## Fe4N (Pm-3m, γ', 298 K)
Experimental results
saturation magnetisation: 1.8 T

## Pr2Fe14B (tetragonal R2Fe14B, 293 K)
Experimental results
saturation magnetisation: 1.56 T

## Co0.81Cr0.19 (film, hcp, 100 nm sputtered film on Si)
Experimental results
saturation magnetisation: 0.565 T

## Fe2O3 (powder, gamma, approximate, submicron recording particles)
Experimental results
saturation magnetisation: 0.44 T